Experimental results

Tl2Ba2CaCu2O8 (I4/mmm, tetragonal Tl-2212, for Cu-O, 298 K) | experimental | bond length 1.9277 Å
CaMgSi2O6 (C2/c, diopside, C-centered clinopyroxene, mean of 4, tetrahedral site, for Si-O) | experimental | bond length 1.635 Å
Cd0.74Zn1.76Fe(P2O7)2 (C2221, mean of four, P2 site, for P-O) | experimental | bond length 1.537 Å
CuCl2(H2O)2 (Pmna, shortest Cu-Cl, for Cu-Cl) | experimental | bond length 2.29 Å
CsBr (Fm-3m, film, rock-salt, vapour-deposited on a cleavage surface, for Cs-Br) | experimental | bond length 3.62 Å
CaO (Fm-3m, lime, six equal cation-anion distances, for Ca-O) | experimental | bond length 2.405 Å
Na2Se (Fm-3m, antifluorite, for Na-Se) | experimental | bond length 2.95 Å
MgSO4(H2O)4 (water-sulfate bond with O...O 2.83 A, angle 174 deg, for O-H) | experimental | bond length 0.99 Å
Ba3Cu2O4Cl2 (Pmma, Cu1 site, for Cu-O, 293 K) | experimental | bond length 1.986 Å
KTeF5 (Pbcm, axial F3 site, shortest Te-F, for Te-F) | experimental | bond length 1.862 Å
Mg2SiO4 (Pnma, α (olivine), average silicon-oxygen distance, for Si-O) | experimental | bond length 1.636 Å
KHMg2B12O16(OH)10(H2O)4 (kaliborite, mean of 8 K-O, for K-O) | experimental | bond length 2.94 Å
Ga4GeO8 (C2/m, α, mean in GaO6 octahedron, for Ga-O) | experimental | bond length 1.99 Å
SeF3NbF6 (Se1 site, short bond, for Se-F) | experimental | bond length 1.72 Å
Mn1.966Fe0.034O3 (Ia-3, bixbyite, M2 site, shared by Mn and 1.7% Fe, for Mn-O) | experimental | bond length 1.927 Å
K2Pt(CN)4Br0.3(H2O)3 (P4mm, Pt-Pt chain spacing, for Pt-Pt, along c) | experimental | bond length 2.89 Å
ZnCr2S4 (Fd-3m, spinel, for Cr-S) | experimental | bond length 2.4 Å
Zn3(VO4)2(H2O)3 (P-6, for V-O) | experimental | bond length 1.707 Å
YBa2Cu3O6.91 (Pmmm, orthorhombic, Ba-O(2), for Ba-O) | experimental | bond length 2.958 Å
Ag3CuS2 (I41/amd, jalpaite, Ag2 site, two nearest S, for Ag-S, 298 K) | experimental | bond length 2.552 Å
MnCr2O4 (Fd-3m, spinel, for Mn-O) | experimental | bond length 2.03 Å
IrSb3 (Im-3, skutterudite, shorter side of pnicogen rectangle, for Sb-Sb) | experimental | bond length 2.85 Å
HoCuSi (P63/mmc, Ni2In (ZrBeSi) type, for Ho-Cu) | experimental | bond length 3.016 Å
Li3NiCoMnO6 (R-3m, α-NaFeO2 type, for Co-O) | experimental | bond length 1.93 Å
CeS (Fm-3m, NaCl type (B1), for Ce-S) | experimental | bond length 2.89 Å
CdP2 (Pna21, α, for P-P) | experimental | bond length 2.167 Å
SrPt(CN)4(H2O)3 (Pt-Pt spacing along chain, for Pt-Pt) | experimental | bond length 3.09 Å
MgSiO3 (distorted perovskite, mean of eight bonds, for Mg-O) | experimental | bond length 2.21 Å
MnO (Fm-3m, rock-salt, for Mn-O) | experimental | bond length 2.24 Å
Rb (for Rb-Rb) | experimental | bond length 4.85 Å
K6MgO4 (P63mc, hexagonal, Mg-O(1) bonds, for Mg-O) | experimental | bond length 2.03 Å
RuO2 (rutile type, other two of the six M-X bonds, for Ru-O) | experimental | bond length 1.941 Å